Reported measurements

compound, source, bond length [Å]
"Cr(NH3)4F2ClO4 (I41md, cis isomer, for Cl-O)", lab-measured, 1.4
"Co(OH)2 (mean metal-oxygen distance in coordination shell, for Co-O)", lab-measured, 2.1
"NbSe3 (P21/m, NbSe3 type, monoclinic, Nb III-Se(9), prism base, for Nb-Se)", lab-measured, 2.7
"Dy (P63/mmc, hcp, for Dy-Dy)", lab-measured, 3.5
"Pd2OCl2 (I41/amd, for Pd-O)", lab-measured, 2
"Cs (Im-3m, bcc, for Cs-Cs, 263 K)", lab-measured, 5.3
"CaCl2(H2O)2 (Pbcn, for Ca-O)", lab-measured, 2.3
"LiH2PO3 (Pna21, shortest of four Li-O distances, for Li-O)", lab-measured, 1.9